Experimental results

Task: give the experimental result for KI (Fm-3m, B1).
Answer: unit cell a = 7.066 Å

Q: What unit cell has been measured for Ca0.97Na0.03FFeAs (P4/nmm, ZrCuSiAs type)?
A: a = 3.876 Å, c = 8.595 Å.

Task: give the experimental result for Y0.5Pr0.5Ba2Cu3O7.10.
Answer: unit cell a = 3.828 Å, b = 3.876 Å, c = 11.65 Å

Task: give the experimental result for Sr9Fe(PO4)7 (powder, whitlockite-related).
Answer: unit cell a = 14.497 Å, b = 10.601 Å, c = 17.963 Å

Q: What unit cell has been measured for Na2CrF6 (hexagonal)?
A: a = 9.14 Å, c = 5.15 Å.

Task: give the experimental result for BiOI (P4/nmm, PbFCl type).
Answer: unit cell a = 3.99 Å, c = 9.14 Å

Q: What unit cell has been measured for Na3HN3S2PO6(H2O)2?
A: a = 7.832 Å, b = 9.954 Å, c = 13.281 Å.

Q: What unit cell has been measured for DyRh3B2 (ErIr3B2 type)?
A: a = 5.379 Å, b = 9.331 Å, c = 3.093 Å.

Q: What unit cell has been measured for Pb3(SeO3)2Cl2 (monoclinic)?
A: a = 13.421 Å, b = 5.581 Å, c = 13 Å.

Task: give the experimental result for N2 (P213, α, solid, below about 35 K).
Answer: unit cell a = 5.67 Å

Q: What unit cell has been measured for SrAl2Si2O8 (monoclinic Sr-feldspar)?
A: a = 8.394 Å, b = 12.996 Å, c = 14.283 Å.

Q: What unit cell has been measured for La0.8Ca0.2Cr0.84Co0.1Mn0.06O3 (powder, orthorhombic perovskite)?
A: a = 5.469 Å, b = 7.767 Å, c = 5.522 Å.

Task: give the experimental result for Al2(AsO4)(OH)3(H2O)3 (bulachite).
Answer: unit cell a = 15.53 Å, b = 17.78 Å

Q: What unit cell has been measured for SnZr (orthorhombic)?
A: a = 7.433 Å, b = 5.822 Å, c = 5.157 Å.

Task: give the experimental result for NdRb(PO3)4 (type IV).
Answer: unit cell a = 10.461 Å, b = 9.041 Å, c = 10.983 Å

Task: give the experimental result for Sr2P2O7 (β, tetragonal).
Answer: unit cell a = 6.92 Å, c = 24.79 Å